BaCo0.5Fe17.5O27 (P63/mmc, W-type hexaferrite, K1, 290 K) | measured | magnetic anisotropy constant 0.238 MJ/m³
Ni (cubic, cubic K1, 298 K) | measured | magnetic anisotropy constant -0.005 MJ/m³
Co3Pt (hexagonal) | measured | magnetic anisotropy constant 2 MJ/m³
PrRu2Si2 (easy axis c) | measured | magnetic anisotropy constant 59 MJ/m³
CuFe2O4 (spinel, slow-cooled) | measured | magnetic anisotropy constant -0.006 MJ/m³
Fe0.2Ni0.8 (fcc, not quenched; very sensitive to heat treatment, 298 K) | measured | magnetic anisotropy constant -0.002 MJ/m³
Fe0.5Ni0.5 (fcc, K1; nominal composition, 573 K) | measured | magnetic anisotropy constant 0.00184 MJ/m³
FeNi (P4/mmm, L1_0, uniaxial Ku, partially ordered, order parameter 0.4) | measured | magnetic anisotropy constant 1.3 MJ/m³